Measured properties

KBr (at 589 nm, at sodium D line, not extrapolated to infinite wavelength) was studied experimentally, and its electronic permittivity equals 2.4.
MgO (Fm-3m, NaCl type) was studied experimentally, and its electronic permittivity equals 3.
As measured, InN (P63mc, film, wurtzite, extrapolated to zero photon energy, n-type, sample dependent, in the basal plane) is found to have an electronic permittivity of 7.8.
As measured, NH4Br (solid) is found to have an electronic permittivity of 2.9.